compound & method & mean surface energy [J/m²] \\
\hline
In (generally measured just below melting point) & experiment & 0.63 \\
Fe (polycrystal, δ) & experiment & 2.08 \\
Co (1673 K) & experiment & 2.42 \\
Al2O3 (in vacuum or inert gas, 2123 K) & experiment & 0.905 \\
Fe (in inert atmosphere, average over orientations, 1723 K) & experiment & 2.1 \\
Al (fcc, best value, extrapolated to 0 K, 0 K) & experiment & 1.2 \\
Al (polycrystal, foil in vacuum, surface oxide likely, corrected for grain boundary tension, 813 K) & experiment & 1.08 \\
Ni (at high temperature) & experiment & 1.9 \\
Ag (polycrystal, solid-vapor, average over orientations, 1176 K) & experiment & 1.14 \\
Cu (polycrystal, solid-vapor, average over orientations, 1273 K) & experiment & 1.65 \\
Al (Fm-3m, fcc, 448 K) & experiment & 1.14 \\
Al2O3 & experiment & 1 \\
Ag (high temperature) & experiment & 1.13 \\
Au (surface tension, printed in dyn/cm) & experiment & 1.51 \\
Fe (Im-3m, δ, high temperature, near melting point) & experiment & 2.22 \\
W (at the melting point) & experiment & 2.65 \\
Cu (in Cu vapour) & experiment & 1.65 \\
CaCO3 (calcite) & experiment & 0.23 \\
MgO (total surface energy, 298 K) & experiment & 1.09 \\
TiC (face) & experiment & 1.19 \\
Ca3Si2O7(H2O)2 (powder, tobermorite, total surface energy (enthalpy), poorly crystallized, area from water vapor adsorption) & experiment & 0.386 \\
Cr0.869Re0.131 (approximate value, 2073 K) & experiment & 2.5 \\
W (Im-3m, bcc, 1800 K) & experiment & 3.88 \\
Fe (δ, solid, extrapolated to melting point, 1809 K) & experiment & 2.08 \\
Cu (high temperature) & experiment & 1.65 \\